Band-gap energy
- B4Ru4Y: 0 eV
- Y3Al5O12: 6.5 eV
- Pt2Y3: 0 eV
- YH3: 2.45 eV
- YMoB4: 0.28 eV
- CsCdYSe3: 2.54 eV